Measured properties

[lab-measured] VC (ceramic, pressed and sintered, 293 K): thermal conductivity = 25 W/(m K)
[lab-measured] CaCO3 (R-3c, calcite): thermal conductivity = 3.59 W/(m K)
[lab-measured] SrTiO3 (cubic, 250 K): thermal conductivity = 12.5 W/(m K)
[lab-measured] SiC (hexagonal, 85 K): thermal conductivity = 3500 W/(m K)